In the laboratory, Fe2O3 (R-3c, corundum, to Rh2O3-II type (Pbna), onset on loading, approximate, phases coexist above) shows a transition pressure of 45 GPa.

According to lab measurements, RbCl (323 K) has a transition pressure of 0.541 GPa.

According to lab measurements, CdTe (F-43m, zincblende, to rock-salt (B1) structure) has a transition pressure of 3.4 GPa.

According to lab measurements, B2O3 (B2O3-I, to B2O3-II, uncertain determination) has a transition pressure of 2 GPa.

According to lab measurements, KHSO4 (I, to II, 472.5 K) has a transition pressure of 0.195 GPa.

In the laboratory, Ce (Fm-3m, Ce II (fcc), to Ce IV (fcc), isostructural) shows a transition pressure of 0.7 GPa.

According to lab measurements, CdTe (F-43m, zincblende) has a transition pressure of 3.53 GPa.

According to lab measurements, InTaO4 (P2/c, wolframite, to post-wolframite structure with eight-fold coordinated cations) has a transition pressure of 13 GPa.

According to lab measurements, KCl (Fm-3m, NaCl type, to CsCl type (coordination 6 to 8)) has a transition pressure of 1.95 GPa.

In the laboratory, HgBr2 (I, to II, 323 K) shows a transition pressure of 0.165 GPa.

According to lab measurements, Cd0.9Mn0.1Te (F-43m, zincblende, to rock-salt (B1) structure) has a transition pressure of 3 GPa.

In the laboratory, CdTe (Fm-3m, NaCl, to Cmcm, on pressure increase, 298 K) shows a transition pressure of 10.1 GPa.